Experimental results

When SiO (amorphous, film) is measured, the density is 2.1 g/cm³.
When Th3P4 is measured, the density is 8.506 g/cm³.
When CaCO3 (aragonite, mother of pearl, microcrystalline) is measured, the density is 2.95 g/cm³.
When NiAs2 (Pnnm, rammelsbergite) is measured, the density is 7.1 g/cm³.
When Sr6Al2Sb6 (orthorhombic, experimental) is measured, the density is 4.68 g/cm³.
When BeCl2 (α) is measured, the density is 1.9 g/cm³.
Researchers measured Eu5Sn3S12 (Pmc21, directly measured, not X-ray density) and found that its density is 5.2 g/cm³.
Researchers measured HfTe5 (Cmcm, 298 K) and found that its density is 6.806 g/cm³.
Researchers measured CaAl3(PO4)2(OH)5(H2O) (crandallite, Kovdor sample with minor Sr, specific gravity) and found that its density is 2.92 g/cm³.
Researchers measured MnS2 (Pa-3, hauerite, measured directly, natural mineral) and found that its density is 3.463 g/cm³.
Researchers measured Ti2O3 (hexagonal, theoretical density) and found that its density is 4.6 g/cm³.
When Na2Ga2GeSSe5 (orthorhombic, calculated from X-ray cell) is measured, the density is 3.939 g/cm³.
Researchers measured Mo5Si3 (P63/mcm, hexagonal, stabilized by carbon) and found that its density is 8.17 g/cm³.
Researchers measured Zn4(OH)2Si2O7(H2O) (hemimorphite, orthorhombic, 298 K) and found that its density is 3.482 g/cm³.
Researchers measured BaS (Fm-3m, NaCl type) and found that its density is 4.25 g/cm³.
Researchers measured PbBr2 (Pnma, C23) and found that its density is 6.667 g/cm³.